For CeBe13, the band gap is zero.

CeNi2Ge2 is a metallic conductor, and has no band gap.

CePd5Al2 has a band gap of 0 eV. It is a metal.

Ce3In is a metal, with no band gap.